According to lab measurements, B2Cl4 has a melting point of -92 °C.
In the laboratory, Cd0.96Zn0.04Te (approximate) shows a melting point of 1100 °C.
According to lab measurements, Hg2Ge3S5 (congruent) has a melting point of 592 °C.
According to lab measurements, MgS (cubic) has a melting point of 2230 °C.
According to lab measurements, SrTe has a melting point of 1490 °C.
In the laboratory, Pb3(PO4)2 (hexagonal) shows a melting point of 1010 °C.
In the laboratory, PoBr4 shows a melting point of 330 °C.
In the laboratory, NaH2PO4 shows a melting point of 190 °C.
In the laboratory, H2O (ice, at 1 atm) shows a melting point of 0 °C.
In the laboratory, Y2O3 shows a melting point of 2460 °C.
According to lab measurements, Ca3Si2O7 (incongruent) has a melting point of 1480 °C.
According to lab measurements, CsI (CsCl type) has a melting point of 632 °C.
According to lab measurements, Cr (bcc) has a melting point of 1890 °C.
In the laboratory, Ag2MnSnS4 (incongruent) shows a melting point of 790 °C.
According to lab measurements, MgTi2O5 has a melting point of 1650 °C.
According to lab measurements, CsMnBr3 (P63/mmc, CsNiCl3 type) has a melting point of 554 °C.